Values from experiment

## AlN (film, at 10 kHz, along c)
Experimental results
static permittivity: 10.3

## YSmBaCuO5 (ceramic, at 11 GHz)
Experimental results
static permittivity: 12.6